As measured, CuCl (298 K) is found to have a formation enthalpy of -134.7 kJ/mol. As measured, HgO (red, hexagonal, 298 K) is found to have a formation enthalpy of -90.33 kJ/mol. As measured, ZrS2 (hexagonal, 298 K) is found to have a formation enthalpy of -577.4 kJ/mol. As measured, CaSiO3 (298 K) is found to have a formation enthalpy of -1630 kJ/mol. AgCl (298 K) was studied experimentally, and its formation enthalpy equals -127.1 kJ/mol. As measured, K2SnCl6 (298 K) is found to have a formation enthalpy of -1518 kJ/mol. As measured, Al2Si2O5(OH)4 (halloysite, 298 K) is found to have a formation enthalpy of -4079.8 kJ/mol. As measured, CdO (monteponite, 298 K) is found to have a formation enthalpy of -256.1 kJ/mol.